Experimental results

LiTaO3 (trigonal 3m) | measured | piezoelectric coefficient e22 1.6 C/m²
LiNbO3 | measured | piezoelectric coefficient e22 2.5 C/m²